Experiments find that TiB2 (liquid metal, with Fe) has a work of adhesion of 1.6 J/m².
Experiment gives SiO2 (amorphous, liquid metal with 2 at% Ti, Ti2O3 interlayer forms, with Sn0.98Ti0.02, 1423 K) a work of adhesion of 0.87 J/m².
Experiments find that Fe3C (solid metal, with Fe) has a work of adhesion of 1.9 J/m².
Experiment gives TiB2 (liquid metal, with Co) a work of adhesion of 2.6 J/m².
Experiments find that SiO2 (liquid metal, no Ti added, with Cu, 1423 K) has a work of adhesion of 0.47 J/m².
Experiments find that Al2O3 (polycrystal, sintered at 1000 C in air, with Au) has a work of adhesion of 0.53 J/m².
Experiment gives TiC (ceramic, liquid metal, reactive wetting, after 120 min in argon, with Al0.983Cu0.017, 1273 K) a work of adhesion of 1.6 J/m².
Experiment gives Al2O3 (liquid metal containing 0.475 at.% dissolved oxygen, approximate, with Ni) a work of adhesion of 0.95 J/m².
Experiment gives Al2O3 (liquid metal, with Mn, 1873 K) a work of adhesion of 1.3 J/m².
Experiment gives C (graphite, liquid metal, with Ag, 1253 K) a work of adhesion of 0.26 J/m².
Experiment gives Al2O3 (polycrystal, solid metal, sintered at 1400 C in Ar, with Ni) a work of adhesion of 0.52 J/m².
Experiments find that Al2O3 (liquid metal, at metal's melting point, with In) has a work of adhesion of 0.24 J/m².